Neodymium monoselenide (NdSe) is a metal (Eg = 0 eV).

What is the bandgap of neodymium(II) oxide? It has none, as it is a metal.